Reported measurements

According to lab measurements, WB has a melting point of 2800 °C.
According to lab measurements, ClOClO3 (solid) has a melting point of -117 °C.
According to lab measurements, Al (Fm-3m, cubic) has a melting point of 660 °C.
According to lab measurements, Sb (freezing point, IPTS-68 scale) has a melting point of 630.74 °C.